{"formula": "PbMg0.2233Nb0.4467Ti0.33O3 (film, effective thin-film e31,f; sputtered single-crystal film on SrTiO3/Si)", "source": "lab-measured", "piezoelectric coefficient e31 [C/m²]": -27}
{"formula": "Bi0.48Na0.44K0.04Ba0.04TiO3 (film)", "source": "lab-measured", "piezoelectric coefficient e31 [C/m²]": -2.2}
{"formula": "BeO (hexagonal)", "source": "lab-measured", "piezoelectric coefficient e31 [C/m²]": -0.051}
{"formula": "BaTiO3", "source": "lab-measured", "piezoelectric coefficient e31 [C/m²]": -4.4}